{"formula": "MnCl2 (1.3 K)", "source": "measured", "magnetic order": "antiferromagnetic"}
{"formula": "Tb2RhSi3", "source": "measured", "magnetic order": "antiferromagnetic"}
{"formula": "ErBa2Cu3O6.9 (Er moments, superconducting sample, oxygen content approximate)", "source": "measured", "magnetic order": "antiferromagnetic"}
{"formula": "Ba2NaOsO6 (double perovskite)", "source": "measured", "magnetic order": "ferromagnetic"}
{"formula": "Fe (Fm-3m, fcc, metastable fcc phase)", "source": "measured", "magnetic order": "antiferromagnetic"}
{"formula": "PrMg2 (Fd-3m, C15 Laves phase)", "source": "measured", "magnetic order": "ferromagnetic"}
{"formula": "HgCr2O4 (spinel)", "source": "measured", "magnetic order": "antiferromagnetic"}
{"formula": "MnAu (distorted CsCl type, A type)", "source": "measured", "magnetic order": "antiferromagnetic"}
{"formula": "Nd (double hcp, sinusoidal, spins normal to c)", "source": "measured", "magnetic order": "antiferromagnetic"}
{"formula": "Ho (P63/mmc, hcp, screw-type structure below 20 K)", "source": "measured", "magnetic order": "ferromagnetic"}
{"formula": "NiO (fcc cation lattice)", "source": "measured", "magnetic order": "antiferromagnetic"}
{"formula": "TbNi2Si2 (collinear, below 9 K)", "source": "measured", "magnetic order": "antiferromagnetic"}
{"formula": "Sm2Ir2O7 (Fd-3m, pyrochlore)", "source": "measured", "magnetic order": "antiferromagnetic"}
{"formula": "NaVSe2 (C2/m, powder, monoclinic, distorted type II)", "source": "measured", "magnetic order": "antiferromagnetic"}
{"formula": "MnGa", "source": "measured", "magnetic order": "ferromagnetic"}
{"formula": "Mn (I-43m, α, commensurate)", "source": "measured", "magnetic order": "antiferromagnetic"}
{"formula": "Cr (spin-density wave, incommensurate)", "source": "measured", "magnetic order": "antiferromagnetic"}
{"formula": "BiFeO3 (G-type with spiral spin arrangement, about 62 nm wavelength)", "source": "measured", "magnetic order": "antiferromagnetic"}
{"formula": "TbAlGa (P6/mmm, AlB2 type)", "source": "measured", "magnetic order": "antiferromagnetic"}
{"formula": "MnF3 (ReO3-related)", "source": "measured", "magnetic order": "antiferromagnetic"}
{"formula": "Sr2CoReO6 (I4/m, double perovskite)", "source": "measured", "magnetic order": "antiferromagnetic"}
{"formula": "Dy3Ru4Al12 (P63/mmc, Gd3Ru4Al12 type, noncollinear)", "source": "measured", "magnetic order": "antiferromagnetic"}
{"formula": "TbCo1.92B2", "source": "measured", "magnetic order": "antiferromagnetic"}
{"formula": "NdMo6S8", "source": "measured", "magnetic order": "antiferromagnetic"}
{"formula": "GdNiGe (Pnma, TiNiSi type)", "source": "measured", "magnetic order": "antiferromagnetic"}
{"formula": "MnCl2 (CdCl2 type)", "source": "measured", "magnetic order": "antiferromagnetic"}
{"formula": "GdAu2In", "source": "measured", "magnetic order": "antiferromagnetic"}
{"formula": "K2FeF5(H2O) (monoclinic)", "source": "measured", "magnetic order": "antiferromagnetic"}
{"formula": "La4Ba2Cu2O10 (polycrystal)", "source": "measured", "magnetic order": "ferromagnetic"}
{"formula": "ErGa2", "source": "measured", "magnetic order": "antiferromagnetic"}
{"formula": "K2Co0.55Fe0.45F4", "source": "measured", "magnetic order": "antiferromagnetic"}
{"formula": "DyBa2Cu3O7 (Dy sublattice)", "source": "measured", "magnetic order": "antiferromagnetic"}